| formula | transverse speed of sound [km/s], experimental |
|---|---|
| H2O (ice, isotropic solid, 273 K) | 1.99 |
| LaFe4Sb12 (Im-3, skutterudite, 99% dense, 298 K) | 2.71 |
| Fe1.89Mg0.87Ca0.24Al2Si3O12 (Ia-3d, garnet, displacement [1-10], along [110]) | 4.82 |
| Au (cubic, 0 K) | 1.225 |
| NaBi(MoO4)2 (scheelite type, polarised along [010], along [101]) | 2.131 |
| Mn1.65Fe1.305Mg0.006Ca0.039Al2Si3O12 (Ia-3d, garnet, along [100]) | 4.74 |
| MgO (particle motion along [001], along [1-10], 296 K) | 6.5961 |
| Mg0.85Fe0.15SiO3 (orthopyroxene, displacement along [001], along [010]) | 4.992 |
| Ni (approximate) | 3 |
| NaBi(MoO4)2 (scheelite type, polarised along [001], along [110]) | 2.154 |
| Re (hexagonal, along c, 293 K) | 2.87 |
| Fe2.31Mg0.36Ca0.24Mn0.12Al2Si3O12 (Ia-3d, polycrystal, garnet, Hill average from single-crystal data) | 4.54 |
| Cd | 1.65 |
| Pb5(GeO4)(VO4)2 (hexagonal, along c, 293 K) | 1.54 |
| Al5.1Li3Cu (icosahedral quasicrystal, along twofold axis, 298 K) | 3.8 |
| SiO2 (P42/mnm, stishovite, 298 K) | 6.898 |